composition & method & static permittivity \\
\hline
(Bi0.5Na0.5)TiO3 (ceramic, perovskite, approximate, 298 K) & experiment & 500 \\
CaCO3 (aragonite, along c) & experiment & 7.7 \\
LiF (Fm-3m, NaCl structure, 500 Hz to 20 MHz, 300 K) & experiment & 9 \\
Sm2O3 (film, polycrystalline or ALD thin film) & experiment & 10 \\
InAs & experiment & 15 \\
SrTiO3 (perovskite, approximate, 298 K) & experiment & 300 \\
Al2O3 (ceramic, at 2.45 GHz, 298 K) & experiment & 8.9 \\
Al2O3 (sapphire, microwave substrate, in the basal plane) & experiment & 9.4 \\
CdF2 (100 kHz to 10 MHz, 300 K) & experiment & 8.3 \\
BaTiO3 (at 1 MHz, 298 K) & experiment & 3000 \\
K3Li2Nb5O15 (4mm, in the basal plane, 303 K) & experiment & 309 \\
Li3(Mg0.98Co0.02)2NbO6 (ceramic, at microwave frequency) & experiment & 15 \\
Ca0.58Nd0.28TiO3 (ceramic, at microwave frequency) & experiment & 93 \\
BeO (ceramic, 99% pure, at 25 GHz, 773 K) & experiment & 6.3 \\
GaN (F-43m, zincblende) & experiment & 9.5 \\
CaF2 (film, epitaxial on Si) & experiment & 6.8 \\
Bi0.47Na0.47Ba0.06Zr0.015Ti0.985O3 (ceramic) & experiment & 1460 \\
YTiNbO6 (Pbcn, ceramic, euxenite, at microwave frequency) & experiment & 19 \\
PbMg0.0833Nb0.1667Zr0.3525Ti0.3975O3 (ceramic, poled ceramic) & experiment & 4730 \\
Ga2O3 (β) & experiment & 10 \\
Pb(Ti0.46Zr0.54)O3 (ceramic, perovskite, rhombohedral, poled, free (constant stress), perpendicular to poling axis, in the basal plane) & experiment & 990 \\
LiF & experiment & 8.3 \\
BaTiO3 (tetragonal, clamped (constant strain), along c, 298 K) & experiment & 60 \\
Ce2S3 (at 1 kHz) & experiment & 19 \\
ZnS (at 100 GHz, 298 K) & experiment & 8.4 \\
Ba6Ta4TiO18 (ceramic, microwave frequency) & experiment & 29 \\
PbS (Fm-3m, NaCl type) & experiment & 174 \\
Ba8Ta6Ni0.25Mg0.75O24 (ceramic, at microwave frequency) & experiment & 24 \\
CaMg(CO3)2 (R-3, dolomite, at 75 cm wavelength (about 400 MHz), along c) & experiment & 6.8 \\
LiNbO3 (R3c, clamped, near-stoichiometric, along c) & experiment & 41 \\
Al2O3 (R-3c, ceramic, α, 99.5% pure, 3.87 g/cm3, at 1 kHz, 298 K) & experiment & 9.8 \\
MgF2 (at 95 kHz to 42 MHz, along c) & experiment & 4.9 \\